Reported measurements

composition	Poisson's ratio (experimental)
Ca (polycrystal, 298 K)	0.3